[experimental] Ta (bcc, dilute solution, for O): activation energy of diffusion = 1.1 eV
[experimental] CdTe (self-diffusion, Te saturated, for Cd, 783 to 1193 K): activation energy of diffusion = 2.4 eV
[experimental] Nb (Im-3m, bcc, dilute limit, above 250 K, for H): activation energy of diffusion = 0.11 eV
[experimental] TiO2 (P42/mnm, rutile, for O, along c): activation energy of diffusion = 2.9 eV
[experimental] Si (for C): activation energy of diffusion = 3.2 eV
[experimental] KCl (saturation value, fully associated complexes, for Pb, 502 to 747 K): activation energy of diffusion = 1 eV
[experimental] Ag2S (polycrystal, α, for Ag, 473 to 673 K): activation energy of diffusion = 0.15 eV
[experimental] LiTaO3 (effective, proton exchange in benzoic acid, for H, along c): activation energy of diffusion = 1.1 eV
[experimental] Zn (P63/mmc, hcp, for Zn, along c, 562 to 691 K): activation energy of diffusion = 0.95 eV
[experimental] RbCl (for Na, 773 to 980 K): activation energy of diffusion = 2.1 eV
[experimental] GaAs (for Mn, 1123 to 1373 K): activation energy of diffusion = 2.5 eV
[experimental] InSb (average D, high concentration, for Cd): activation energy of diffusion = 1.2 eV
[experimental] Si (effective diffusion of interstitial Zn, plastically deformed Si, for Zn, 1143 to 1473 K): activation energy of diffusion = 1.9 eV
[experimental] Si (singly positive defect component, equilibrium, for In): activation energy of diffusion = 4.3 eV
[experimental] Ta2O5 (amorphous, for O): activation energy of diffusion = 1.2 eV
[experimental] GaAs (anomalous diffusion, for Au, 1013 to 1298 K): activation energy of diffusion = 1 eV
[experimental] Cu (for H): activation energy of diffusion = 0.42 eV
[experimental] GaAs (F-43m, zincblende, excess arsenic pressure, for Mn): activation energy of diffusion = 2.5 eV
[experimental] Si (for Al, 1298 to 1448 K): activation energy of diffusion = 3.2 eV
[experimental] SiO2 (amorphous, film, out-diffusion from P-doped oxide, below 0.5 mol% P2O5, for P): activation energy of diffusion = 4.4 eV
[experimental] ZnO (in oxygen, for Zn, 1273 to 1538 K): activation energy of diffusion = 1.9 eV
[experimental] V (for D): activation energy of diffusion = 0.08 eV
[experimental] Sn (dilute solution, for In, 453 to 494 K): activation energy of diffusion = 1.1 eV
[experimental] Si (intrinsic, via neutral point defects, for Sb): activation energy of diffusion = 3.6 eV